For ZnGaTe2, Eg = 1.2 eV. BaZnSnSe4 has a 1.88 eV forbidden gap.